## Cr0.65Ir0.35 (hexagonal, c.p.)
Measured results
superconducting temperature: 0.59 K

## MgB2 (P6/mmm, film, film on Al2O3-buffered (100) Si, hybrid physical-chemical vapour deposition)
Measured results
superconducting temperature: 39 K

## Nb3Sn (A15)
Measured results
superconducting temperature: 17 K

## Bi2Sr2CaCu2O8.17 (ceramic, onset, oxygen content estimated from resistivity)
Measured results
superconducting temperature: 88 K

## FeSe (monolayer, onset, single layer on SrTiO3(001), FeTe capped)
Measured results
superconducting temperature: 40.2 K

## Tl0.5Pb0.5Sr2Ca2Cu3O9 (sharp transition)
Measured results
superconducting temperature: 118 K

## Zr0.91Rh0.09 (β-Zr)
Measured results
superconducting temperature: 10.4 K

## PdTe1.02 (P63/mmc, NiAs type)
Measured results
superconducting temperature: 2.56 K

## Tl2Ba2CaCu2O8 (fully oxygenated at ~350 C)
Measured results
superconducting temperature: 85 K

## CdHg (I4/mmm, In type)
Measured results
superconducting temperature: 1.77 K

## Yb2.75C60 (simple orthorhombic)
Measured results
superconducting temperature: 6 K

## N0.85Nb0.66Ti0.34
Measured results
superconducting temperature: 17.61 K

## DyBa2Cu3O7 (ceramic, orthorhombic YBa2Cu3O7 type, zero resistance, oxygen annealed, nominal oxygen content)
Measured results
superconducting temperature: 91 K

## SnMo6S8 (PbMo6S8 type)
Measured results
superconducting temperature: 14 K

## Hg2Mg (tI6 (MoSi2 type))
Measured results
superconducting temperature: 4 K

## Be0.957Re0.043 (cubic (Be22Re type))
Measured results
superconducting temperature: 9.62 K